Task: give the experimental result for Ru0.89Ni0.11As (Pnma, ruthenarsenite, calculated from X-ray cell).
Answer: density 10 g/cm³

Q: What density has been measured for UO2 (Fm-3m, fluorite, X-ray density, 296 K)?
A: 10.97 g/cm³.